Experimental results

Ba0.1Sr0.9RuO3 by measurement -> magnetic order ferromagnetic